Experimental results

UBe13 (cubic) | measured | superconducting temperature 0.86 K
Li4CsC60 (18% superconducting fraction) | measured | superconducting temperature 8 K